How wide is the bandgap in iridium diphosphide (IrP₂)? It's approximately 1.1 eV.

$E_g$(iridium diarsenide) = 1.0 eV.

The bandgap of Ir₃Y is 0 eV, as it is metallic.

What is the bandgap of LaIrSi₃? It has none, as it is a metal.

IrV₂ is a metallic conductor, and has no bandgap.

What is the bandgap of IrSi₃Th? It has none, as it is a metal.